Laboratory data

Experiments find that HoGa2 (P6/mmm) has a Curie-Weiss temperature of -2 K.
Experiments find that RbFeCl3 (polycrystal, 6H) has a Curie-Weiss temperature of -134 K.
Experiments find that DyAl2 has a Curie-Weiss temperature of 68 K.
Experiment gives CeB6 a Curie-Weiss temperature of -76 K.
Experiment gives La0.5Ca0.5MnO3 a Curie-Weiss temperature of 254 K.
Experiment gives Er2(SO4)3 (Curie-Weiss fit 293-673 K) a Curie-Weiss temperature of -10.8 K.
Experiment gives CeRh4Sb8Sn4 (Im-3, filled skutterudite, fitted over 100-200 K) a Curie-Weiss temperature of -10.9 K.
Experiments find that GdMnO3 (Pnma, polycrystal, orthorhombic perovskite) has a Curie-Weiss temperature of -34.4 K.
Experiments find that La13Cu9V4O38.5 (P63/m, fit above 280 K) has a Curie-Weiss temperature of -389 K.
Experiment gives MnTe (HEX) a Curie-Weiss temperature of -690 K.
Experiments find that Bi1.6Fe0.35Ti2O7 (Fd-3m, pyrochlore, oxygen-deficient, O7-δ) has a Curie-Weiss temperature of -51 K.
Experiments find that LiRhMnO4 (spinel) has a Curie-Weiss temperature of -20 K.
Experiments find that K2MnCl6 (Fm-3m, powder, K2PtCl6 type) has a Curie-Weiss temperature of -35 K.
Experiments find that U5Ge3 (P63/mcm, Mn5Si3 type, approximate) has a Curie-Weiss temperature of -520 K.
Experiment gives MnAl0.45Fe0.55F5 a Curie-Weiss temperature of -136 K.
Experiment gives MnSe (Fm-3m, NaCl type) a Curie-Weiss temperature of -361 K.